Q: What formation enthalpy has been measured for (NH4)2HAsO4 (298.15 K)?
A: -1181.6 kJ/mol.